| Compound | Band gap (eV) |
|---|---|
| Tl2Au4S3 | 1.63 |
| Bi6Tl3 | 0 |
| TlS2 | 1.4 |
| Tl7Sb2 | 0 |